Laboratory data

SiC (P63mc, 6H, donor, deepest nitrogen level, for N) by measurement -> defect level below the conduction band 142 meV